Experimental results

Task: give the experimental result for KAuBr4 (at 589 nm, least principal value).
Answer: refractive index 1.943

Q: What refractive index has been measured for InN?
A: 2.85.

Task: give the experimental result for GaP (F-43m, sphalerite, far infrared, below TO phonon (static), 298 K).
Answer: refractive index 3.33

Q: What refractive index has been measured for BaSO4 (orthorhombic, single value listed)?
A: 1.637.

Task: give the experimental result for Si (Fd-3m, at 3000 nm, diamond).
Answer: refractive index 3.432

Q: What refractive index has been measured for MnS (at 589 nm, 4-coordinate polymorph)?
A: 2.43.

Q: What refractive index has been measured for LiF (at 8000 nm)?
A: 1.2.

Q: What refractive index has been measured for Mg2P2O7 (at 589 nm, monoclinic, anisotropic crystal)?
A: 1.604.

Task: give the experimental result for As2S3 (amorphous, glass, average index).
Answer: refractive index 2.66

Q: What refractive index has been measured for HfO2 (film, at 550 nm, substrate 250 C)?
A: 1.95.

Task: give the experimental result for Pt (at 690 nm, 298 K).
Answer: refractive index 2.51

Q: What refractive index has been measured for RbI (Fm-3m, rocksalt)?
A: 1.65.

Task: give the experimental result for LiAlSiO4 (at 589 nm, high eucryptite, hexagonal, in the basal plane).
Answer: refractive index 1.524

Task: give the experimental result for SiO2 (at 199 nm, quartz, relative to air, along c, 288 K).
Answer: refractive index 1.664

Q: What refractive index has been measured for ZrO2 (film, at 632.8 nm, deposited with 600 eV oxygen-ion assistance)?
A: 2.13.

Task: give the experimental result for Na3AsS4(H2O)8 (at 589 nm, monoclinic, single listed value).
Answer: refractive index 1.6802

Task: give the experimental result for NaCa2Al5Si5O20(H2O)6 (at 589 nm, thomsonite, middle principal value).
Answer: refractive index 1.531

Q: What refractive index has been measured for NH4Nd(SO4)2(H2O)4 (n_x of biaxial crystal, least principal value)?
A: 1.529.

Task: give the experimental result for LiAlSi4O10 (at 589 nm, petalite, natural crystal, middle principal value).
Answer: refractive index 1.513

Task: give the experimental result for (NH4)2Co(SO4)2(H2O)6 (at 589 nm, least principal value).
Answer: refractive index 1.4902

Task: give the experimental result for AgI (at 589 nm, iodyrite, hexagonal, in the basal plane).
Answer: refractive index 2.21

Task: give the experimental result for AgAsS2 (C2/c, at 589 nm, smithite, single value for biaxial crystal).
Answer: refractive index 3.27

Q: What refractive index has been measured for NaF (Fm-3m, at 589 nm, villiaumite)?
A: 1.327.

Q: What refractive index has been measured for HgI2 (at 632 nm, red, in the basal plane, 298 K)?
A: 2.62.